Reported measurements

YbRh2Si2 (I4/mmm, CeCu2Si2 type, Curie-Weiss fit above 200 K, for Yb) | measured | effective paramagnetic moment 4.5 μB
UPd2Al3 (approximate, from high-temperature Curie-Weiss behaviour, for U) | measured | effective paramagnetic moment 3.2 μB
PuAl2 (Fd-3m, cubic Laves phase (MgCu2 type), modified Curie-Weiss fit, bare value before renormalisation, for Pu) | measured | effective paramagnetic moment 1 μB
MoCl3 (monoclinic AlCl3-type, for Mo, 295 K) | measured | effective paramagnetic moment 0.49 μB
GdCl3 (for Gd) | measured | effective paramagnetic moment 7.85 μB
VF4 (Curie-Weiss paramagnet, for V, 298 K) | measured | effective paramagnetic moment 2.17 μB
Au0.9886Mn0.0114 (annealed, fit between T0 and 2T0, enhanced by superparamagnetic clustering, for Mn) | measured | effective paramagnetic moment 7.3 μB
K2VF5(H2O) (for V) | measured | effective paramagnetic moment 2.85 μB
Na2CrF4 (for Cr, 300 K) | measured | effective paramagnetic moment 4.8 μB
NaO2 (II, per O2- ion, Curie-Weiss fit, for O) | measured | effective paramagnetic moment 1.79 μB
Sr3GdRhO6 (R-3c, powder, K4CdCl6 type, for Gd) | measured | effective paramagnetic moment 7.8 μB
VO (from magnetic susceptibility, for V) | measured | effective paramagnetic moment 2.8 μB
HoB4 (for Ho, 82 to 300 K) | measured | effective paramagnetic moment 10.8 μB
DyRh4B4 (I4/mmm, body-centred tetragonal, high-pressure synthesised, for Dy) | measured | effective paramagnetic moment 9.5 μB
Rh2MnGe (Fm-3m, L2_1, per formula unit, one Mn, for Mn) | measured | effective paramagnetic moment 4.64 μB
La2TiNiO6 (for Ni) | measured | effective paramagnetic moment 3.3 μB
V2O3 (fit above 500 K, with constant term, for V, along c) | measured | effective paramagnetic moment 2.659 μB
Tm (powder, from Curie-Weiss region at higher temperatures, for Tm) | measured | effective paramagnetic moment 7.6 μB
DyRhIn5 (for Dy, along [100]) | measured | effective paramagnetic moment 10.8 μB
K2MnF5(H2O) (P21/m, for Mn, 303 K) | measured | effective paramagnetic moment 3.87 μB
MnCr2S4 (average over Mn and Cr atoms) | measured | effective paramagnetic moment 4.51 μB
Tm (powder, for Tm) | measured | effective paramagnetic moment 7.6 μB
HoB12 (for Ho) | measured | effective paramagnetic moment 10.5 μB
GdNi2B2C (for Gd, along c) | measured | effective paramagnetic moment 8.12 μB